Ce (Fm-3m, γ, 298 K) | measured | Young's modulus 33.6 GPa
MoS2 (2D layer, approximate value, in the basal plane) | measured | Young's modulus 270 GPa
Se70Ge30 (amorphous, glass) | measured | Young's modulus 15.7 GPa
Si3N4 (amorphous, film, LPCVD at 790 °C, tensile prestress 1000 MPa) | measured | Young's modulus 290 GPa